Values from experiment

Measurements on ZrB2 (P6/mmm, AlB2 type, X-ray density) yield a density of 6.09 g/cm³.
Measurements on CaSO4 (anhydrite, given as specific gravity) yield a density of 2.98 g/cm³.
Measurements on MnSiF6(H2O)6 (hexagonal) yield a density of 1.9 g/cm³.
Measurements on CaNdAl3O7 (P-421m, melilite type) yield a density of 4.034 g/cm³.
Measurements on CdS (zincblende, 300 K) yield a density of 4.87 g/cm³.
Measurements on Gd (hexagonal) yield a density of 7.948 g/cm³.
Measurements on Bi0.8La0.2FeO3 (ceramic, X-ray density, nominal composition, minor impurity phases present) yield a density of 8.06 g/cm³.
By experiment, one obtains for ThMoB4 (Cmmm, X-ray density) a density of 9.05 g/cm³.